Values from experiment

PdTe2 (hexagonal) was studied experimentally, and its superconducting temperature equals 1.7 K.

As measured, W (Im-3m, bcc) is found to have a superconducting temperature of 0.015 K.

YBa2Cu3O7 (film, 150 nm film, slightly oxygen deficient) was studied experimentally, and its superconducting temperature equals 90.5 K.

Re0.5W0.5 was studied experimentally, and its superconducting temperature equals 5.12 K.